Reported measurements

When Mg2Sn (300 K) is measured, the density is 3.66 g/cm³. Researchers measured SrC2 (cubic) and found that its density is 3.04 g/cm³.